## ZnSe (α, second-law evaluation of vapour pressure, 298.15 K)
Experimental results
standard entropy: 66.1 J/(mol K)

## ThO2 (Fm-3m, fluorite, 298 K)
Experimental results
standard entropy: 65.23 J/(mol K)

## CsNO3 (298.15 K)
Experimental results
standard entropy: 153.72 J/(mol K)

## AlF3(H2O)3
Experimental results
standard entropy: 209.2 J/(mol K)

## PbS (galena, 298 K)
Experimental results
standard entropy: 91 J/(mol K)

## KCl (298 K)
Experimental results
standard entropy: 82.55 J/(mol K)

## Al2O3 (α, corundum, 298.15 K)
Experimental results
standard entropy: 50.92 J/(mol K)

## FeAl2O4 (hercynite, 298 K)
Experimental results
standard entropy: 115.36 J/(mol K)